Values from experiment

Ba4Nd7.9333Bi1.4Ti18O54 (ceramic, at microwave frequency) | lab-measured | static permittivity 94
La2Ti2O7 (ceramic, at 5.5 GHz) | lab-measured | static permittivity 43
CdO | lab-measured | static permittivity 22
Ba4(La0.3Sm0.5Bi0.2)9.333Ti18O54 (ceramic, at microwave (GHz) frequency) | lab-measured | static permittivity 124
Gd2(MoO4)3 (unclamped, 298 K) | lab-measured | static permittivity 10
Sr0.75Ba0.25Nb2O6 (approximate) | lab-measured | static permittivity 1700
SiO2 (amorphous, at 1 MHz, quartz glass) | lab-measured | static permittivity 3.8
BiI3 (along c) | lab-measured | static permittivity 8.6
TiO2 (ceramic, at about 2.7 GHz, commercial substrate) | lab-measured | static permittivity 81
Sr(La0.5Nb0.5)O3 (ceramic, at 8.3 GHz) | lab-measured | static permittivity 28
KMnF3 (85 K) | lab-measured | static permittivity 8.7
Ce0.33TaO3 (ceramic, at 3.58 GHz) | lab-measured | static permittivity 52
LiTaO3 (constant stress (unclamped), in the basal plane) | lab-measured | static permittivity 52
CaLa4Ti5O17 ((110) layered perovskite, at microwave frequency) | lab-measured | static permittivity 54
Mg0.95Zn0.05TiO3 (ceramic, at 7 GHz) | lab-measured | static permittivity 17
S (orthorhombic, static (infinite wavelength), along b) | lab-measured | static permittivity 3.9
Pb(Zn0.3017Nb0.6033Ti0.095)O3 (perovskite, morphotropic phase boundary, constant stress, poled along measurement direction, along [111]) | lab-measured | static permittivity 4300
RbH2AsO4 (tetragonal, along c) | lab-measured | static permittivity 28
Si (at 1 MHz) | lab-measured | static permittivity 12
Pb0.7Ca0.3TiO3 (film, sputtered film) | lab-measured | static permittivity 390
MgTiO3 (approximate, microwave dielectric) | lab-measured | static permittivity 17
BaTi4O9 (ceramic, microwave, dielectric resonator material) | lab-measured | static permittivity 39
Ba0.6Sr0.4TiO3 (at 1 MHz, approximate) | lab-measured | static permittivity 5160
SrNdGaO4 (ceramic, microwave frequency) | lab-measured | static permittivity 21